Measured properties

[measured] Zr0.92Y0.16O2.08 (Fm-3m, fluorite, Hill average of single-crystal elastic constants, 298 K): longitudinal speed of sound = 7.168 km/s
[measured] C (Fd-3m, diamond, along [-4 1 10]): longitudinal speed of sound = 17.28 km/s
[measured] NaClO3 (cubic, along [111], 298 K): longitudinal speed of sound = 4.09 km/s
[measured] NaCl (along [100], 293 K): longitudinal speed of sound = 4.74 km/s
[measured] BaTiO3 (ceramic, poled, along poling axis): longitudinal speed of sound = 5.47 km/s
[measured] Cu (isotropic solid, 293 K): longitudinal speed of sound = 4.7 km/s
[measured] Al (isotropic medium value, 298 K): longitudinal speed of sound = 6.45 km/s
[measured] Mg2SiO4 (Pnma, polycrystal, olivine structure, bulk density 3.164 g/cm3): longitudinal speed of sound = 8.46 km/s
[measured] Tl3VS4 (cubic, along [100], 298 K): longitudinal speed of sound = 2.81 km/s
[measured] CaF2 (along [110], 293 K): longitudinal speed of sound = 6.68 km/s
[measured] Mg2SiO4 (forsterite, along [010]): longitudinal speed of sound = 7.872 km/s
[measured] Pd80P20 (amorphous): longitudinal speed of sound = 4.3 km/s